DyRhIn5 (for Dy, along [001]) by measurement -> effective paramagnetic moment 11 μB